Laboratory data

[measured] Cd (ideal part, residual resistivity excluded; mean over directions, 273 K): resistivity = 6.73 μΩ cm
[measured] Fe0.65Ni0.35 (Invar, 36% Ni taken as weight percent): resistivity = 90 μΩ cm